Measured properties

[experimental] Mg2Si (300 K): elastic constant C44 = 46.4 GPa